Measured properties

When Sm2FeTaO7 (ceramic, 1273 K) is measured, the thermal conductivity is 1.2 W/(m K).

When Al2O3 (sapphire, lightly Ti-doped laser crystal) is measured, the thermal conductivity is 33 W/(m K).

When YAlO3 (Nd-doped) is measured, the thermal conductivity is 11 W/(m K).

Researchers measured BeO (ceramic, 99.5% BeO, density 2.87 g/cm3, 298 K) and found that its thermal conductivity is 250 W/(m K).